formula & method & Schottky barrier for holes [eV] \\
\hline
Si (p-type, amorphous alloy contact, annealed 500 C 30 min, with Mo30Ni70) & experiment & 0.44 \\
GaAs (vacuum-cleaved surface, with Au, 298 K) & experiment & 0.42 \\
GaAs ((100) face, p-type, with Ni) & experiment & 0.62 \\
C (diamond, p-type, with Au, 300 K) & experiment & 1.7 \\
GaN (p-type, with Au) & experiment & 2.4 \\
CdTe (p-type, Br2-methanol-etched surface, with Au) & experiment & 0.64 \\
Si (p-type, measured by cooling to 210 K, with Au) & experiment & 0.34 \\